Measured properties

[measured] Y2O3 (2073 K): linear thermal expansion coefficient = 9.3 10⁻⁶/K
[measured] C (graphite, average coefficient, along c): linear thermal expansion coefficient = 27 10⁻⁶/K
[measured] Cr0.88Mo0.12 (well-annealed alloy, provisional values, 293 K): linear thermal expansion coefficient = 6.2 10⁻⁶/K
[measured] SiO2 (amorphous, fused silica, annealed, smoothed fit to measurements, 80 K): linear thermal expansion coefficient = -0.7 10⁻⁶/K
[measured] BaCe0.7Zr0.1Y0.1Yb0.1O3 (ceramic, in 5% H2/N2, oxygen-deficient (O3-delta)): linear thermal expansion coefficient = 9.2 10⁻⁶/K
[measured] MoBe12 (mean, 80-1200 F, 300 to 922 K): linear thermal expansion coefficient = 14 10⁻⁶/K
[measured] Ti (99.94% pure, 293 K): linear thermal expansion coefficient = 8.4 10⁻⁶/K
[measured] HgTe (F-43m, zincblende, 300 K): linear thermal expansion coefficient = 5.2 10⁻⁶/K
[measured] Cu0.632Ni0.368 (well-annealed, provisional evaluated values, 100 K): linear thermal expansion coefficient = 11.2 10⁻⁶/K
[measured] UP2O7 (873 to 1773 K): linear thermal expansion coefficient = -6.3 10⁻⁶/K
[measured] Mg (293 to 573 K): linear thermal expansion coefficient = 27.9 10⁻⁶/K
[measured] (ZrO2)0.86(MgO)0.14 (Fm-3m, polycrystal, cubic, 298 to 1373 K): linear thermal expansion coefficient = 11.2 10⁻⁶/K
[measured] Hf (298 to 1273 K): linear thermal expansion coefficient = 5.95 10⁻⁶/K
[measured] Al2O3 (typical value, along c): linear thermal expansion coefficient = 9 10⁻⁶/K
[measured] Na (bcc, mean value, mostly over 0-100 C): linear thermal expansion coefficient = 72 10⁻⁶/K
[measured] La0.84Ba0.16MnO3 (ceramic, 1173 K): linear thermal expansion coefficient = 10.91 10⁻⁶/K